| composition | magnetic order, lab-measured |
|---|---|
| Gd0.65Cu0.35 (amorphous, metallic glass) | ferromagnetic |
| VF2 | antiferromagnetic |
| Fe0.5CrSe2 | antiferromagnetic |
| Fe2NiAl | ferromagnetic |